Experiment gives LiTaO3 (at 1060 nm, in the basal plane, 293 K) a refractive index of 2.1351.
Experiment gives Li2SO4(H2O) (P21, at 589 nm, monoclinic, greatest principal value) a refractive index of 1.4882.
Experiments find that Y2(MoO4)3 (at 667 nm, tetragonal, along c) has a refractive index of 2.013.
Experiments find that HPbBi(VO4)2(H2O)2 (I4122, at 589 nm, pottsite, in the basal plane) has a refractive index of 2.4.
Experiments find that BeO (at 589 nm, hexagonal, in the basal plane, 298 K) has a refractive index of 1.719.
Experiment gives Sb2O3 (film, at 500 nm, evaporated) a refractive index of 2.04.
Experiments find that Mn5(AsO3OH)2(AsO4)2(H2O)4 (C2/c, at 589 nm, villyaellenite, middle principal value) has a refractive index of 1.723.
Experiments find that AlPO4(H2O)2 (at 589 nm, metavariscite, middle principal value) has a refractive index of 1.558.
Experiments find that Mg2UO2(CO3)3(H2O)18 (at 589 nm, least principal value) has a refractive index of 1.455.
Experiment gives PbAl3(PO4)2(OH)5(H2O) (R-3m, at 589 nm, plumbogummite, along c) a refractive index of 1.675.
Experiment gives NaSr3Al3F16 (at 589 nm, jarlite, middle principal value) a refractive index of 1.433.
Experiment gives KFe(SO4)2(H2O)4 (at 589 nm, goldichite, middle principal value) a refractive index of 1.602.
Experiments find that C (monolayer, at 550 nm, graphene) has a refractive index of 3.
Experiments find that Na2Ti2O3(SiO3)2 (at 589 nm, greatest principal value) has a refractive index of 2.02.
Experiment gives CaCO3 (at 589 nm, aragonite, greatest principal value) a refractive index of 1.69.
Experiments find that ZnO (at 589 nm, zincite, single value) has a refractive index of 2.01.